Measurements on Rb2Zn(SO4)2(H2O)6 (at 589 nm, monoclinic, middle principal value) yield a refractive index of 1.4884.
Measurements on NaBF4 (at 589 nm, ferruccite, middle principal value) yield a refractive index of 1.3012.
Measurements on (NH4)2Fe(SO4)2(H2O)6 (monoclinic, red light, middle principal value) yield a refractive index of 1.487.
By experiment, one obtains for Pb7Ca2Al12Si36O99(H2O)32 (Amm2, at 589 nm, maricopaite, least principal value) a refractive index of 1.56.
Measurements on Li(N2H5)BeF4 (at 644 nm, along a, 298 K) yield a refractive index of 1.3985.
Measurements on B (at 650 nm) yield a refractive index of 3.27.
Measurements on CaV6O16(H2O)9 (at 589 nm, hewettite, least principal value) yield a refractive index of 1.77.
By experiment, one obtains for NaAlSiO4 (at 589 nm, nepheline, natural, 3.57 wt% K2O, in the basal plane) a refractive index of 1.538.
Measurements on CdS (at 3390 nm, hexagonal, point group 6mm, along c) yield a refractive index of 2.292.
Measurements on NaNO2 (at 588.9 nm, middle principal value) yield a refractive index of 1.412.
By experiment, one obtains for Mn2SiO4 (Pnma, at 589 nm, tephroite, greatest principal value) a refractive index of 1.8143.
By experiment, one obtains for Na2Si2O5 (at 589 nm, monoclinic, least principal value) a refractive index of 1.5.
By experiment, one obtains for Al6Si2O13 a refractive index of 1.64.
Measurements on HIO3 (at 1200 nm, α, axes in IRE convention, a = 5.8878 A, along a, 298 K) yield a refractive index of 1.9436.
By experiment, one obtains for V2O4(SO3)3(H2O)16 (at 589 nm, minasragrite, greatest principal value) a refractive index of 1.542.
Measurements on KNO3 (at 589 nm, niter, middle principal value) yield a refractive index of 1.505.